Some typical values of the gap are 2.58 eV for Tl3NbS4 and 0 eV for NbNi2Al.